## InP (level attributed to Cu- ion, in Cr-doped samples, for Cu)
Measured results
defect level above the valence band: 0.33 eV

## Si (double acceptor, first ionization, for Zn)
Measured results
defect level above the valence band: 0.31 eV

## Si (donor, p-type, emission enthalpy, for Au, 250 to 300 K)
Measured results
defect level above the valence band: 0.353 eV

## GaAs (acceptor, bulk, for Ni)
Measured results
defect level above the valence band: 0.38 eV

## Ge (for Cr)
Measured results
defect level above the valence band: 0.12 eV

## Si (donor, substitutional B, interstitial Fe, for B-Fe pair)
Measured results
defect level above the valence band: 0.1 eV

## InP (acceptor, for Zn)
Measured results
defect level above the valence band: 0.046 eV

## Ge (substitutional, acceptor, upper of two levels, for Zn)
Measured results
defect level above the valence band: 0.09 eV

## Si (donor, for Fe-B pair)
Measured results
defect level above the valence band: 0.09 eV

## Si (shallow acceptor, for B)
Measured results
defect level above the valence band: 0.045 eV

## GaAs (acceptor, Cr2+/Cr3+ level, substitutional, optical threshold, for Cr, 80 K)
Measured results
defect level above the valence band: 0.81 eV

## Cs3Sb (film, acceptor, approximate, for excess Sb, 300 K)
Measured results
defect level above the valence band: 0.5 eV